| compound | melting point [°C], lab-measured |
|---|---|
| LaPO4 | 2070 |
| TbFeO3 (approximate) | 1720 |